{"formula": "InAs (at helium temperature, 4 K)", "source": "experimental", "zone-centre TO phonon [THz]": 6.6}
{"formula": "C (Fd-3m, diamond, degenerate LO-TO mode)", "source": "experimental", "zone-centre TO phonon [THz]": 40}
{"formula": "C (Fd-3m, diamond, degenerate TO/LO mode, 300 K)", "source": "experimental", "zone-centre TO phonon [THz]": 40}
{"formula": "Sn (Fd-3m, gray)", "source": "experimental", "zone-centre TO phonon [THz]": 6}
{"formula": "InSb (cubic)", "source": "experimental", "zone-centre TO phonon [THz]": 5.3}
{"formula": "ZnTe", "source": "experimental", "zone-centre TO phonon [THz]": 5.5}